Experimental results

TaC0.96 (Fm-3m, B1, disordered carbon vacancies, 300 K) was studied experimentally, and its heat capacity equals 36.66 J/(mol K).
S (rhombic, 293 K) was studied experimentally, and its heat capacity equals 22.4 J/(mol K).
SiC (mean over 0-100 C, 273 to 373 K) was studied experimentally, and its heat capacity equals 26.8 J/(mol K).
As measured, Fe (powder, relative to water = 1, a few degrees above 0 C) is found to have a heat capacity of 25.7 J/(mol K).